Measurements on Fe81.8Ga9.5Ge8.7 (slow cooled from 1000 C) yield a saturation magnetisation of 1.57 T. Measurements on Co (hcp) yield a saturation magnetisation of 1.81 T. By experiment, one obtains for Co (film, 7 nm film on GaAs(001)) a saturation magnetisation of 1.73 T. Measurements on MnFe2O4 (jacobsite, 0 K) yield a saturation magnetisation of 0.704 T. By experiment, one obtains for Ni (cast) a saturation magnetisation of 0.652 T. Measurements on EuB6 (low temperature) yield a saturation magnetisation of 1.1 T. Measurements on Mn0.55Al0.45 (P4/mmm, CuAu (L1_0) type, extrapolated to infinite field; composition near 55 at.% Mn, 298 K) yield a saturation magnetisation of 0.62 T. Measurements on Tm3Fe5O12 (Ia-3d, garnet, 298 K) yield a saturation magnetisation of 0.138 T.